Measured properties

By experiment, one obtains for Fe2N (Pbcn, ζ) a Curie temperature of 9 K.
By experiment, one obtains for MnCu2In (bcc, Fe3Al type) a Curie temperature of 500 K.
Measurements on La0.57Nd0.1Sr0.33Mn0.95Sn0.05O3 yield a Curie temperature of 282 K.
By experiment, one obtains for Eu0.966Gd0.034O a Curie temperature of 137 K.
By experiment, one obtains for GdFe0.37Al1.63 a Curie temperature of 132 K.
Measurements on NpNiSi2 (in 0.05 T field) yield a Curie temperature of 51.5 K.
By experiment, one obtains for Mn4N (perovskite type) a Curie temperature of 738 K.
By experiment, one obtains for MnCoP a Curie temperature of 583 K.
Measurements on Co2B (I4/mcm, Fe2B type) yield a Curie temperature of 433 K.
By experiment, one obtains for Fe2Mn2O7 (monoclinic) a Curie temperature of 68 K.
Measurements on GdNiAl yield a Curie temperature of 66 K.
By experiment, one obtains for Co2MnSn a Curie temperature of 811 K.
Measurements on Ni50Mn35.5In14.5 (polycrystal, martensite, ribbon annealed 10 min at 1073 K) yield a Curie temperature of 207 K.
Measurements on Fe0.799Zn0.201 (polycrystal, bcc) yield a Curie temperature of 925 K.
By experiment, one obtains for Er2Mn2O7 (Fd-3m, pyrochlore) a Curie temperature of 35 K.
Measurements on La0.67Sr0.11Ba0.22MnO3 yield a Curie temperature of 345 K.
By experiment, one obtains for Li0.45Zn0.1Fe2.45O4 a Curie temperature of 873 K.
Measurements on La0.6Pb0.4MnO3 (second of two determination methods) yield a Curie temperature of 348.5 K.
By experiment, one obtains for Fe0.803Al0.197 a Curie temperature of 937 K.
Measurements on SmNi2.5Fe1.5B (polycrystal) yield a Curie temperature of 550 K.
By experiment, one obtains for GdTiO3 (Pnma, GdFeO3 type) a Curie temperature of 33 K.
Measurements on NpCu2Si2 (I4/mmm, ThCr2Si2 type) yield a Curie temperature of 34 K.
By experiment, one obtains for BiMnO3 (film, strained epitaxial film on SrTiO3, 1 kOe field) a Curie temperature of 100 K.
By experiment, one obtains for CeGa2 (P6/mmm, AlB2 type, antiferromagnetic to ferromagnetic) a Curie temperature of 8.5 K.
Measurements on NdCo2B2 (I4/mmm, polycrystal, body-centred tetragonal) yield a Curie temperature of 27 K.
By experiment, one obtains for Ce2Ni7 a Curie temperature of 48 K.
By experiment, one obtains for Ba5Mg1Zn1Ti3Fe12O31 (18H hexaferrite) a Curie temperature of 357 K.
Measurements on Y3Fe5O12 (Ia-3d, ceramic, garnet, approximate, constant across Y-Dy series) yield a Curie temperature of 553 K.
Measurements on PbCo0.5W0.5O3 yield a Curie temperature of 67 K.
By experiment, one obtains for Rb2CuF4 (I4/mmm, K2NiF4 type) a Curie temperature of 6.05 K.
Measurements on Cu0.5Zn0.5Fe2O4 (heated in air, quenched) yield a Curie temperature of 346 K.
Measurements on (Fe0.77Cr0.23)75P16B6Al3 (amorphous) yield a Curie temperature of 184 K.